ZrRhSi has a forbidden gap of 0 eV. It is a metal.

What is the forbidden gap of RhGe4? It has none, as it is a metal.